- CuInSe2 (film, 6.9e+18 carriers per cm³, chalcopyrite, as-deposited polycrystalline electrodeposited film, Cu/In 0.97, ideality factor much greater than one, with Al, 298 K): Schottky barrier for holes (experimental) 0.55 eV
- AgGaSe2 (effective, ideality factor 1.6, with Ag): Schottky barrier for holes (experimental) 0.78 eV
- AgGaSe2 (ideality factor 2.2, with Ag): Schottky barrier for holes (experimental) 1.04 eV
- Si (p-type diffused guard ring, heavily doped, with Mo): Schottky barrier for holes (experimental) 0.42 eV
- Si ((100) face, p-type Si, silicide is ErSi2-x, ideality factor 1.57, with ErSi2, 298 K): Schottky barrier for holes (experimental) 0.71 eV
- Si ((001) face, laterally homogeneous, image-force corrected, with Sm): Schottky barrier for holes (experimental) 0.8 eV
- Si (p-type, with Pb, 300 K): Schottky barrier for holes (experimental) 0.55 eV
- Zn3P2 (p-type, as-deposited contact before annealing, ideality factor 3.91, with Mg, 298 K): Schottky barrier for holes (experimental) 0.97 eV
- Si (p-type Si, with PtSi): Schottky barrier for holes (experimental) 0.25 eV
- Si (p-type, with Ag): Schottky barrier for holes (experimental) 0.53 eV
- InAs (vacuum cleaved and chemically prepared, with Au, 77 K): Schottky barrier for holes (experimental) 0.47 eV
- Si (p-type Si, with PtSi): Schottky barrier for holes (experimental) 0.21 eV